Values from experiment

Zn4Si2O7(OH)2(H2O) (hemimorphite, single observed shear mode, near a-b plane; along = direction cosines, along [0.037,-0.999,0.016], 298 K) | experimental | transverse speed of sound 2710 m/s
Pb(Mg0.3333Nb0.6667)0.7Ti0.3O3 (ceramic, after DC poling) | experimental | transverse speed of sound 1860 m/s
Mo (293 K) | experimental | transverse speed of sound 3500 m/s
Ni (Fm-3m, fcc) | experimental | transverse speed of sound 3080 m/s
C (Fd-3m, diamond, along [100]) | experimental | transverse speed of sound 12800 m/s
Zn4Si2O7(OH)2(H2O) (hemimorphite, single observed shear mode, near b-c plane; along = direction cosines, along [0.022,0.000,1.000], 298 K) | experimental | transverse speed of sound 2150 m/s
Fe (polycrystal, isotropic, unbounded solid, 293 K) | experimental | transverse speed of sound 3240 m/s
LiNbO3 (R3c, congruent composition, polarised along X, along Y) | experimental | transverse speed of sound 3960 m/s